## Fe2As
Measured results
Néel temperature: 353 K

## Pr0.5Sr0.38Ca0.12MnO3 (perovskite, antiferromagnetic insulator to ferromagnetic metal transition)
Measured results
Néel temperature: 190 K

## Mn (α)
Measured results
Néel temperature: 96 K

## BaFeO3 (cubic perovskite, spin-spiral antiferromagnetic order)
Measured results
Néel temperature: 111 K

## AgCrS2
Measured results
Néel temperature: 40 K

## GdMn12 (I4/mmm, ThMn12 type, ordering of Mn moments)
Measured results
Néel temperature: 160 K

## DyFeO3 (Pnma, orthorhombic Pbnm perovskite, ordering of Dy spins only, approximate, for Dy)
Measured results
Néel temperature: 4 K

## Er (sinusoidal antiferromagnet below this)
Measured results
Néel temperature: 85 K

## TbAs (Fm-3m, NaCl type)
Measured results
Néel temperature: 10.5 K

## CsMnF4(H2O)2 (weak ferromagnet, susceptibility peak)
Measured results
Néel temperature: 1.55 K

## Mn0.76Pd0.24 (γ, disordered alloy, approximate)
Measured results
Néel temperature: 250 K

## GdBa2Cu3O7 (Gd sublattice ordering, coexists with superconductivity)
Measured results
Néel temperature: 2.3 K

## MnSe (fcc Mn sublattice, approximate)
Measured results
Néel temperature: 150 K

## Pr0.75Na0.25MnO3 (pseudo-CE type order, approximate, at 0.01 T)
Measured results
Néel temperature: 181 K

## CaCu3Ti4O12
Measured results
Néel temperature: 25 K

## V2O3 (coincides with semiconductor-metal transition)
Measured results
Néel temperature: 150 K

## Sr2IrO4
Measured results
Néel temperature: 240 K

## CrTe0.25Sb0.75
Measured results
Néel temperature: 500 K

## USb2 (P4/nmm, Cu2Sb type)
Measured results
Néel temperature: 202.5 K

## Er3Ga5O12 (Ia-3d, garnet)
Measured results
Néel temperature: 0.79 K

## KCoF3
Measured results
Néel temperature: 114 K

## K2IrCl6 (Fm-3m)
Measured results
Néel temperature: 3 K

## YbVO3 (distorted perovskite, V sublattice)
Measured results
Néel temperature: 104 K

## Dy3Al5O12 (Ia-3d, garnet)
Measured results
Néel temperature: 2.49 K